Values from experiment

PuFe2 (Fd-3m, cubic Laves phase (MgCu2 type), for Pu) | experimental | ordered moment 0.45 μB
DyCu2Si2 (for Dy) | experimental | ordered moment 8.3 μB
UAs (Fm-3m, NaCl type, type IA phase, just below the 63 K moment-jump transition, for U) | experimental | ordered moment 2.24 μB
Ho (for Ho) | experimental | ordered moment 9.7 μB
KFeS2 (for Fe, 4.2 K) | experimental | ordered moment 2.43 μB
Y2Fe14B (Fe_2 site, lowest of six Fe sites, for Fe, 4.2 K) | experimental | ordered moment 1.95 μB
MnNi (P4/mmm, tetragonal, for Mn, 0 K) | experimental | ordered moment 4 μB
Pr3Co11B4 (P6/mmm, 2e site, for Pr, 2 K) | experimental | ordered moment 2.2 μB
Nd2Fe11.96Si2.04B (P42/mnm, 4g site, for Nd, 8 K) | experimental | ordered moment 2.7 μB
Pd3Fe (disordered, for Pd) | experimental | ordered moment 0.3 μB
Y2Fe14BH3.6 (P42/mnm, 8j1 site, for Fe, 10 K) | experimental | ordered moment 2.41 μB
Ba2FeMoO6 (I4/mmm, tetragonal double perovskite, at room temperature, far below saturation value, for Fe, 290 K) | experimental | ordered moment 0.38 μB